Task: give the experimental result for K3VF6 (approximate value common to the series, for V, 298 K).
Answer: effective paramagnetic moment 2.8 μB

Task: give the experimental result for TmBa2Cu3O7 (orthorhombic 1-2-3, for Tm).
Answer: effective paramagnetic moment 7.9 μB

Q: What effective paramagnetic moment has been measured for UPt2 (for U)?
A: 2 μB.

Q: What effective paramagnetic moment has been measured for NiBr2 (Curie-Weiss fit above 60 K, for Ni)?
A: 3 μB.

Task: give the experimental result for MoCl5 (Curie-Weiss paramagnet, for Mo, 298 K).
Answer: effective paramagnetic moment 1.52 μB

Q: What effective paramagnetic moment has been measured for Dy (for Dy)?
A: 10.83 μB.

Q: What effective paramagnetic moment has been measured for CrCl2 (distorted rutile, for Cr)?
A: 5.13 μB.

Q: What effective paramagnetic moment has been measured for UPd2(Al0.9Ga0.1)3 (high-temperature Curie-Weiss fit, for U, in the basal plane)?
A: 3.6 μB.

Task: give the experimental result for FeF2 (approximate, for Fe, 298 K).
Answer: effective paramagnetic moment 5.6 μB

Task: give the experimental result for Ni (Curie-Weiss fit, 689-1173 K, for Ni, 689 to 1173 K).
Answer: effective paramagnetic moment 1.62 μB

Task: give the experimental result for Pt (Curie-Weiss fit with very large negative Weiss temperature, for Pt, 290 to 720 K).
Answer: effective paramagnetic moment 1.61 μB

Task: give the experimental result for DyAl2 (Fd-3m, polycrystal, MgCu2 type, arc-melted, for Dy).
Answer: effective paramagnetic moment 11 μB

Task: give the experimental result for Co(NH4)2(SO4)2(H2O)6 (Tutton salt, average of principal values, for Co, 298 K).
Answer: effective paramagnetic moment 4.87 μB

Task: give the experimental result for Ho (hcp, for Ho).
Answer: effective paramagnetic moment 10.4 μB

Task: give the experimental result for KMn0.195Ni0.805F3 (average over Mn and Ni).
Answer: effective paramagnetic moment 3.86 μB

Q: What effective paramagnetic moment has been measured for Pr0.6Dy0.4Al2 (average over both rare earths)?
A: 7.16 μB.

Q: What effective paramagnetic moment has been measured for U(SO4)2 (Curie-Weiss fit, for U, 150 to 300 K)?
A: 3.46 μB.

Task: give the experimental result for Sr2VO4 (powder, fit below the transition, 50 kOe, for V, 10 to 70 K).
Answer: effective paramagnetic moment 0.785 μB

Task: give the experimental result for Y3Ni13B2 (for Ni).
Answer: effective paramagnetic moment 0.71 μB

Q: What effective paramagnetic moment has been measured for Yb2O3 (for Yb)?
A: 4.4 μB.

Q: What effective paramagnetic moment has been measured for Al80Mn20 (icosahedral quasicrystal, average over all Mn atoms, for Mn)?
A: 1.4 μB.

Q: What effective paramagnetic moment has been measured for EuAu2Si2 (for Eu)?
A: 6.7 μB.

Q: What effective paramagnetic moment has been measured for NpBe13 (Fm-3c, NaZn13 type, one of two Curie-Weiss regions, break at 70 K, for Np)?
A: 2.76 μB.

Task: give the experimental result for Ho0.5Nd0.5Al2 (average over both rare earths).
Answer: effective paramagnetic moment 7.83 μB

Q: What effective paramagnetic moment has been measured for K2VF5(H2O) (approximate value common to the series, for V, 298 K)?
A: 2.8 μB.

Q: What effective paramagnetic moment has been measured for OsCl4 (no Weiss temperature given, for Os, 294 K)?
A: 2.02 μB.

Q: What effective paramagnetic moment has been measured for Tb2O3 (for Tb)?
A: 9.67 μB.

Task: give the experimental result for Mn(SbF6)2 (for Mn, 298 K).
Answer: effective paramagnetic moment 5.91 μB

Q: What effective paramagnetic moment has been measured for TbAl1.6Ni0.4 (for Tb)?
A: 10.1 μB.

Task: give the experimental result for Mn0.0296Cu0.9704 (slow-cooled solid solution, for Mn).
Answer: effective paramagnetic moment 5.19 μB

Task: give the experimental result for DyBa2Cu3O7 (orthorhombic 1-2-3, for Dy).
Answer: effective paramagnetic moment 10.7 μB

Task: give the experimental result for MnF3 (Curie-Weiss fit 90 to 290 K, for Mn).
Answer: effective paramagnetic moment 4.91 μB